Table 9. Band-gap energy of some solids
Material	$E_g$ (eV)
BTa2	0
TaBe12	0
VTa3S6	0
Ta5Si3	0
SbTaO4	3.7
Ta3Si	0